- Sb: longitudinal speed of sound (measured) 3.4 km/s
- MgO (Fm-3m, polycrystal, rock salt): longitudinal speed of sound (measured) 9.7 km/s